Laboratory data

In the laboratory, KAl2(AlSi3O10)(OH)2 (muscovite, 298 K) shows a density of 2.8 g/cm³.

In the laboratory, Gd2Pb(SiSe4)2 (trigonal, calculated from X-ray cell) shows a density of 6 g/cm³.

In the laboratory, CaSO4 (Cmcm, anhydrite, calculated from cell) shows a density of 3 g/cm³.

In the laboratory, MnS (F-43m, sphalerite, 298 K) shows a density of 3.3 g/cm³.

In the laboratory, CdIn2Te4 (I-4) shows a density of 5.8 g/cm³.

In the laboratory, FeS2 (pyrite) shows a density of 4.9 g/cm³.

According to lab measurements, NiSbS (ullmannite) has a density of 6.7 g/cm³.

According to lab measurements, Ti2GaN (hexagonal, calculated from lattice parameters) has a density of 5.8 g/cm³.

In the laboratory, ZnP2 (P21/c, β, monoclinic) shows a density of 3.5 g/cm³.

According to lab measurements, UO3 (α, hexagonal) has a density of 8.3 g/cm³.

In the laboratory, Zn2.33Sb0.67O4 (Fd-3m, spinel) shows a density of 6.2 g/cm³.

In the laboratory, Os shows a density of 23 g/cm³.

In the laboratory, Al2O3 (ceramic, 99.9% alumina, ivory grade) shows a density of 4 g/cm³.

In the laboratory, SiO2 (α) shows a density of 2.6 g/cm³.

According to lab measurements, Sm2Si2O7 (powder, type F (triclinic), 293 K) has a density of 5.1 g/cm³.

In the laboratory, LaF3 (hexagonal) shows a density of 5.9 g/cm³.

In the laboratory, Cu1.4Te (P4/nmm, rickardite, X-ray density from cell) shows a density of 7.4 g/cm³.

In the laboratory, Ti (hcp, 298 K) shows a density of 4.5 g/cm³.

According to lab measurements, K (5 K) has a density of 0.91 g/cm³.

In the laboratory, Si6O3H6 (293 K) shows a density of 1.3 g/cm³.

According to lab measurements, Al (face-centered cubic) has a density of 2.7 g/cm³.

In the laboratory, Y5Si3 (Mn5Si3 type) shows a density of 4.5 g/cm³.

According to lab measurements, Rb2TiCl6 (298 K) has a density of 2.9 g/cm³.

In the laboratory, C (P63/mmc, graphite, pure, given as specific gravity) shows a density of 2.2 g/cm³.